In the laboratory, K (residual resistivity subtracted, 100 K) shows a resistivity of 1.8 μΩ cm.
According to lab measurements, Cu0.9940Pd0.0060 (400 K) has a resistivity of 2.92 μΩ cm.
In the laboratory, NbN (Fm-3m, δ, cubic, B1 (rock-salt)) shows a resistivity of 60 μΩ cm.
According to lab measurements, Mo2C (β, L'3) has a resistivity of 71 μΩ cm.
According to lab measurements, Be (conductivity, 298 K) has a resistivity of 3.25 μΩ cm.
In the laboratory, Fe0.942Si0.058 (3 wt% Si) shows a resistivity of 47 μΩ cm.
In the laboratory, Zr0.25Nb0.75 (normal state, cold-worked and annealed at 700 C, 293 K) shows a resistivity of 39 μΩ cm.
In the laboratory, TiSi2 (film, co-sputtered alloy film, sintered at 900 C, 300 K) shows a resistivity of 25 μΩ cm.